Q: What superconducting temperature has been measured for Nb55Ir45 (amorphous)?
A: 4.88 K.

Task: give the experimental result for Zn (polycrystal, transition midpoint, EPT-76 scale).
Answer: superconducting temperature 0.85022 K